Experimental results

composition, source, melting point [°C]
Ti5Si3, experimental, 2120